compound	core-level binding energy (experimental) [eV]
Bi (5p1/2, for Bi)	119
Os (5p3/2, for Os)	46
Cu (3p, Fermi level reference, for Cu)	75.2
La0.7Ca0.3MnO3 (2p1/2, Mn3+ component, for Mn)	652.7